compound, source, unit cell
"NaCaNb2O6F (Fd-3m, pyrochlore)", experimental, a = 10.397 Å
"Cu0.704In0.296 (γ-brass type, 923 K)", experimental, a = 9.25 Å
Na3.45Sr2.55InSb4 (200 K), experimental, "a = 10.261 Å, c = 7.995 Å"
"TbSBr (monoclinic, P21/b setting, unique axis c)", experimental, "a = 6.75 Å, b = 6.77 Å, c = 6.89 Å"
"TiN (Fm-3m, rock-salt, annealed at 1700 C)", experimental, a = 4.25 Å
NiSb2 (C18), experimental, "a = 5.215 Å, b = 6.358 Å, c = 3.855 Å"
"Ce(HPO4)2(H2O)0.60 (powder, triclinic cell)", experimental, a = 14.667 Å
"Se (α, monoclinic)", experimental, "a = 9.01 Å, c = 11.543 Å"
Sr6.1Ca3.3Bi0.1Y0.3Cu16.4O29 ((M2Cu2O3)5(CuO2)7 type), experimental, "a = 11.346 Å, b = 12.996 Å, c = 19.586 Å"
B (tetragonal T-50), experimental, "a = 8.73 Å, c = 5.03 Å"
"SnTe (Fm-3m, β, cubic)", experimental, a = 6.327 Å
Cu2SiS3 (monoclinic sphalerite superstructure), experimental, a = 11.51 Å
"Mn0.775Cu0.225 (γ (tetragonal, fct), 4.2 K)", experimental, "a = 3.759 Å, c = 3.657 Å"
"Cu2HgSiSe4 (wurtz-stannite, 300 K)", experimental, "a = 7.962 Å, b = 6.823 Å, c = 6.569 Å"
"GaN (F-43m, film, zincblende, average of reported values)", experimental, a = 4.52 Å
"YbC2 (I4/mmm, CaC2 type, tetragonal)", experimental, c = 6.109 Å